{"formula": "W (4p3/2, for W)", "source": "measured", "core-level binding energy [eV]": 423}
{"formula": "Zn5(OH)6(CO3)2 (hydrozincite, Zn 2p3/2, for Zn)", "source": "measured", "core-level binding energy [eV]": 1022.4}
{"formula": "Tm (4f, final state 2L17/2, relative to Fermi level, for Tm)", "source": "measured", "core-level binding energy [eV]": 10.1}
{"formula": "As (L2 (2p1/2), for As)", "source": "measured", "core-level binding energy [eV]": 1359}
{"formula": "Yb (4p1/2, for Yb)", "source": "measured", "core-level binding energy [eV]": 388.4}
{"formula": "Os (4f7/2, for Os)", "source": "measured", "core-level binding energy [eV]": 51}
{"formula": "S (2p3/2, for S)", "source": "measured", "core-level binding energy [eV]": 164}
{"formula": "Zn (3d, for Zn)", "source": "measured", "core-level binding energy [eV]": 10.2}